compound	formation enthalpy (experimental) [kJ/mol]
YI3 (298 K)	-580